Laboratory data

When Pt (clean surface) is measured, the work function is 5.2 eV.
Researchers measured TaAl3 (approximate, 1500 K) and found that its work function is 3 eV.
Researchers measured Ta and found that its work function is 4.2 eV.
When ThO2 is measured, the work function is 2.5 eV.
Researchers measured Co and found that its work function is 4.9 eV.
Researchers measured K (approximate value) and found that its work function is 2.2 eV.
Researchers measured Pt (Fm-3m, fcc) and found that its work function is 5.3 eV.
Researchers measured Pd (Fm-3m, fcc) and found that its work function is 5.1 eV.
Researchers measured ZnO ((10-10) face, UHV cleaved) and found that its work function is 4.6 eV.
When As (flagged relatively uncertain) is measured, the work function is 3.8 eV.
When Al2O3 (γ, spinel type) is measured, the work function is 4.7 eV.
When Sb (polycrystal) is measured, the work function is 4.5 eV.